Reported measurements

Q: What exciton binding energy has been measured for ZnO (A exciton)?
A: 60 meV.

Q: What exciton binding energy has been measured for ZnTe (Mott-Wannier exciton)?
A: 13 meV.

Task: give the experimental result for Ge (approximate).
Answer: exciton binding energy 4 meV

Task: give the experimental result for GaAs (F-43m, zincblende).
Answer: exciton binding energy 3.8 meV

Q: What exciton binding energy has been measured for GaSb?
A: 1.6 meV.

Q: What exciton binding energy has been measured for GaN (P63mc, wurtzite, A exciton, low temperature, from 2s state)?
A: 23 meV.

Task: give the experimental result for CuCl.
Answer: exciton binding energy 200 meV

Task: give the experimental result for LiF.
Answer: exciton binding energy 1800 meV